Laboratory data

| compound | Curie-Weiss temperature [K], measured |
|---|---|
| Mn(NH3)Cl2 (Curie-Weiss fit above 90 K) | -3 |
| Bi0.5Ca0.25Pb0.25Fe0.5Mn0.25Ti0.25O3 (double perovskite) | 250 |
| Au5Mn2 (C2/m, monoclinic) | 120 |
| VBr3 | -20 |
| CoClLaNb2O7 (polycrystal, fit above 90 K) | -77.95 |
| RbNiF3 (P63/mmc, 6H) | -300 |
| URh2Si2 (I4/mmm, ThCr2Si2 type) | -40 |
| Er2O2Bi (polycrystal) | -19.4 |
| La0.55Li0.058Mn0.14TiO2.99 (perovskite) | -19 |
| Ce2Sn5 (Ce2Sn5 type, for Ce) | -43 |
| HgCr2Se4 (Fd-3m, spinel) | 192 |
| ZnFe0.6Mn0.6Ga0.8O4 (spinel) | -110 |
| EuC6 (fit above 40 K) | 1.3 |
| YBa2(Cu0.91Fe0.09)3O7.1 (superconducting sample, fit above Tc at 300 Oe with temperature-independent term) | 2.8 |
| NdBi (Fm-3m, NaCl type) | -1 |
| Rh2MnGa (B2 (disordered Heusler)) | 60 |
| SmMn6Ge6 | 439 |
| CoS | -645 |
| Li0.9Cr0.9Ni0.2O2 (R-3m, α-NaFeO2 type) | -327 |
| CeNi5 (Haucke phase) | -90 |
| Gd (film, (0001) face, two-monolayer film on W(110)) | 280 |
| CrSBr (along c) | 184 |
| SrRu0.4Ti0.6O3 (polycrystal) | 100 |
| Pr4Pt9Al13 (polycrystal, fit above 100 K, at 0.1 T) | -91.4 |
| Mn3B4 (Immm, orthorhombic) | -543 |
| Fe0.9770Sn0.0230 (bcc) | 1083.7 |
| MnF4 (90 to 295 K) | -10 |
| CuSO4 | -72 |
| Eu4Au (amorphous, splat-cooled foil, high-temperature Curie-Weiss fit) | 115 |
| TbO2 (face-centered cubic) | -15 |
| Er0.9Pr0.1 (polycrystal) | 39.8 |
| PuCoGa5 (P4/mmm, approximate, Curie-Weiss fit with constant term) | -2 |